Reported measurements

NiAsS (P213, at 540 nm, gersdorffite) was studied experimentally, and its reflectance equals 45 %.
As measured, NaCl (at 1800 nm) is found to have a reflectance of 4.3 %.
Ag2S (P21/c, at 700 nm, acanthite) was studied experimentally, and its reflectance equals 26.4 %.
Cu2S (at 700 nm, chalcocite (monoclinic, pseudo-orthorhombic)) was studied experimentally, and its reflectance equals 27.1 %.
As measured, LiAlSi2O6 ((100) face, at 22000 nm, spodumene, natural crystal, along c) is found to have a reflectance of 53.7 %.
Pb14As6S23 (P21/m, at 580 nm, jordanite, R1, lower polarised reflectance) was studied experimentally, and its reflectance equals 38 %.
As measured, Bi (at 700 nm, native bismuth, minimum reflectance Rp of polished section) is found to have a reflectance of 65 %.
Fe0.898S (at 546 nm, hexagonal pyrrhotite, 47.3 at. % metals, in the basal plane) was studied experimentally, and its reflectance equals 34 %.
As measured, PbS (at 1200 nm) is found to have a reflectance of 39 %.
As measured, Al (film, at 450 nm, evaporated on polished stainless steel, hemispherical illumination, near-normal viewing, 298 K) is found to have a reflectance of 85 %.
Ni (film, at 600 nm, normal incidence, mirror coating) was studied experimentally, and its reflectance equals 65 %.
Rh (film, at 8000 nm) was studied experimentally, and its reflectance equals 97.2 %.
As measured, Pt (at 8850 nm) is found to have a reflectance of 96.6 %.
As measured, Fe (yellow light) is found to have a reflectance of 56.1 %.
Pt2FeNi (P4/mmm, at 540 nm, ferronickelplatinum) was studied experimentally, and its reflectance equals 59 %.
As measured, Ag0.873Al0.127 (film, at 490 nm, α, 298 K) is found to have a reflectance of 92 %.